## MnF3
Experimental results
cohesive energy: 4.1 eV per atom

## VO (cubic, 0 K)
Experimental results
cohesive energy: 6.2 eV per atom

## TiN (Fm-3m, rock-salt)
Experimental results
cohesive energy: 6.7 eV per atom

## Be (heat of sublimation at 298 K, 298 K)
Experimental results
cohesive energy: 3.4 eV per atom

## SiC (F-43m, zincblende)
Experimental results
cohesive energy: 6.2 eV per atom

## Sc
Experimental results
cohesive energy: 3.9 eV per atom

## C (P63/mmc, graphite)
Experimental results
cohesive energy: 7.4 eV per atom

## C (Fd-3m, diamond)
Experimental results
cohesive energy: 7.6 eV per atom